CdAlInS₄ is characterized by a bandgap of approximately 3.2 eV. InMg₃ is a metallic conductor, and has no bandgap.